Experimental results

[lab-measured] Mo (along fiber axis, 298 K): linear thermal expansion coefficient = 4.9 10⁻⁶/K
[lab-measured] BaSmCo1.4Fe0.6O6 (double perovskite, oxygen-deficient (O6-delta), linear over whole range, 298 to 1373 K): linear thermal expansion coefficient = 21.1 10⁻⁶/K
[lab-measured] Ti (774 K): linear thermal expansion coefficient = 9.29 10⁻⁶/K
[lab-measured] Si (solid at melting point, 1685 K): linear thermal expansion coefficient = 4.4 10⁻⁶/K
[lab-measured] B4C (298 to 1773 K): linear thermal expansion coefficient = 6.02 10⁻⁶/K
[lab-measured] Al2O3 (1073 K): linear thermal expansion coefficient = 8.97 10⁻⁶/K
[lab-measured] Ti (P63/mmc, α (hcp), 294 to 922 K): linear thermal expansion coefficient = 10.1 10⁻⁶/K
[lab-measured] Mo2C: linear thermal expansion coefficient = 8.05 10⁻⁶/K
[lab-measured] HfC (300 to 473 K): linear thermal expansion coefficient = 6 10⁻⁶/K
[lab-measured] Ba8Ga16Ge30 (type-I clathrate, mean over the investigated range above room temperature): linear thermal expansion coefficient = 14.2 10⁻⁶/K
[lab-measured] NbC (298 to 1773 K): linear thermal expansion coefficient = 7.5 10⁻⁶/K
[lab-measured] Hf (294 K): linear thermal expansion coefficient = 6.2 10⁻⁶/K
[lab-measured] BeAl2O4 (chrysoberyl, along c, 298 K): linear thermal expansion coefficient = 5.58 10⁻⁶/K
[lab-measured] Ag0.9055In0.0945 (provisional evaluated values, well-annealed alloy, 293 K): linear thermal expansion coefficient = 19.5 10⁻⁶/K
[lab-measured] Au (Fm-3m, fcc, 293 K): linear thermal expansion coefficient = 14.1 10⁻⁶/K
[lab-measured] LiAlSiO4 (β-eucryptite, 298 to 573 K): linear thermal expansion coefficient = -0.5 10⁻⁶/K
[lab-measured] Al (fcc, 293 K): linear thermal expansion coefficient = 22.4 10⁻⁶/K
[lab-measured] RbI (80 K): linear thermal expansion coefficient = 30.5 10⁻⁶/K
[lab-measured] SiO2 (β quartz, mean from 25 C, spans α-β transition, 298 to 848 K): linear thermal expansion coefficient = 27.8 10⁻⁶/K
[lab-measured] ZrW2O8 (film, cubic, on quartz, sputtered, annealed, 473 to 973 K): linear thermal expansion coefficient = -4.78 10⁻⁶/K
[lab-measured] Ti5Si3 (hexagonal, along c, 298 to 1273 K): linear thermal expansion coefficient = 15.6 10⁻⁶/K
[lab-measured] Al2O3 (ruby, ruby, about 0.05 wt% Cr2O3, along c, 298 K): linear thermal expansion coefficient = 6.7 10⁻⁶/K
[lab-measured] YB6 (approximate, read from a figure, 300 K): linear thermal expansion coefficient = 6.2 10⁻⁶/K
[lab-measured] C (monolayer, graphene, in the basal plane, 298 K): linear thermal expansion coefficient = -7 10⁻⁶/K